The band gap of SrTiO3 is around 3.2 eV. The band gap of TiAl3 is 0 eV, as it is metallic. Take the band gap of TiOCl to be approximately 1.8 eV. Bi2Ti2O7 is a semiconductor whose band gap is approximately 3.0 eV. Ti75Ta25 has a band gap of 0 eV. It is a metal. The valence and conduction bands of MgTiO3 are separated by 3.7 eV.